composition	ferroelectric Curie temperature (experimental) [°C]
WO3	-40
KNbO3 (approximate; cubic to tetragonal transition)	410
Pb5Ge1.5Si1.5O11	60
BiFeO3 (R3c, powder, alpha-beta transition)	820
PbZr0.2Ti0.42Cr0.076Ni0.076Sb0.228O3 (ceramic, perovskite, morphotropic phase boundary composition, sintered at 1180 C, about 93% dense)	340
K2BiNb5O15 (tungsten bronze type)	350
Bi0.74Pb0.26Fe0.7Zn0.02Ti0.28O3 (ceramic, perovskite, fine-grained)	640
Pb0.92La0.08(Zr0.65Ti0.35)0.98O3 (ceramic)	105
Ba0.75Sr0.25TiO3 (ceramic, approximate, at 100 kHz, sintered at 1250 C)	55
Ba0.85Ca0.15Zr0.1Ti0.9O3 (ceramic, approximate value)	75
K4Sr2W2Nb8O30	65
Sb5O7I (6MA2 (epsilon))	175
Ba0.91Ca0.09TiO3 (ceramic, 3 at.% Li-doped, at 100 kHz, on heating, approximate)	130
PbNb2O6 (ceramic, K-tungsten bronze, orthorhombic)	570
LiNbO3 (MgO-doped congruent, Li:Nb:Mg 46.1:51.6:2.9)	1213
PbZn0.3067Nb0.6133Ti0.08O3 (perovskite)	160
BaTiO3 (permittivity peak at cubic-tetragonal transition)	130
BaTiO3 (P4mm, ceramic, tetragonal perovskite, at 1 kHz)	120
Na0.52K0.4375Li0.0425Nb0.9175Sb0.04Ta0.0425O3 (ceramic)	337
Ba6Ti2Nb8O30 (tungsten bronze type)	245
BaTiO3 (ceramic, hydrothermal powder, sintered at 1200 C)	125
Pb(Yb0.25Nb0.25Ti0.5)O3 (film, perovskite, epitaxial film, approximate, from permittivity maximum)	380
Pb0.975Sr0.02Ag0.005Zr0.52205Ti0.46295Nb0.015O3 (ceramic)	349
Sr2Nb2O7	1350